Laboratory data

As measured, NbB2 (extrapolated to 0 K from linear high-temperature dependence) is found to have a work function of 4.03 eV.

Fe (average over several experimental determinations) was studied experimentally, and its work function equals 4.31 eV.

As measured, Mo0.35Rh0.65 (P63/mmc, (0001) face, ε (hcp)) is found to have a work function of 4.87 eV.

LiCoO2 (p-type) was studied experimentally, and its work function equals 4.36 eV.

As measured, Pd ((100) face) is found to have a work function of 5.3 eV.

Sn (β, tetragonal) was studied experimentally, and its work function equals 4.38 eV.

As measured, V2O3 is found to have a work function of 4.9 eV.

As measured, TiO2 ((100) face, polished and annealed) is found to have a work function of 5.9 eV.

Au (clean surface in vacuum) was studied experimentally, and its work function equals 5.1 eV.

As measured, K (polycrystal) is found to have a work function of 2.24 eV.

As measured, Ag ((100) face) is found to have a work function of 4.38 eV.

As measured, UB2 is found to have a work function of 3.3 eV.

ZnO ((10-10) face, cleaved at 290 K and annealed to 750 K) was studied experimentally, and its work function equals 4.5 eV.

WO3 (film) was studied experimentally, and its work function equals 6.7 eV.

As measured, P (black phosphorus, bulk, before Cs2CO3 deposition) is found to have a work function of 4.03 eV.

LaB6 (polycrystal, 100% dense, at 873 and 1473 K) was studied experimentally, and its work function equals 2.6 eV.

As measured, Cu (film, transistor contact metal) is found to have a work function of 4.72 eV.

Si ((111) face, n-type 1 ohm cm, 7x7, bands flattened by surface photovoltage, 60 K) was studied experimentally, and its work function equals 4.65 eV.

As measured, Yb2O3 (effective thermionic work function at T, 1850 K) is found to have a work function of 3.3 eV.

Al (873 K) was studied experimentally, and its work function equals 4.56 eV.

As measured, Pt is found to have a work function of 5.56 eV.

As measured, Ba (approximate, surface-state dependent) is found to have a work function of 2.52 eV.

As measured, Nd (polycrystal, preferred literature value) is found to have a work function of 3.1 eV.

W was studied experimentally, and its work function equals 4.64 eV.